Reported measurements

formula & method & Young's modulus [GPa] \\
\hline
Al2O3 (sapphire) & experiment & 370 \\
Ti0.6375Cr0.2398Al0.1227N (film, fcc solid solution, nanolayered coating, 53 nm modulation period, average composition) & experiment & 438 \\
(ZrO2)0.97(Y2O3)0.03 (ceramic, tetragonal, pressureless sintered) & experiment & 205 \\
Tb (P63/mmc, hcp, 298 K) & experiment & 55.7 \\
Zr5Si3 & experiment & 220 \\
MgAl2O4 (ceramic, spinel, transparent ceramic) & experiment & 277 \\
Al2O3 (R-3c, alpha, sapphire, 1473 K) & experiment & 289 \\
C (Fd-3m, diamond, in the (111) plane) & experiment & 1164 \\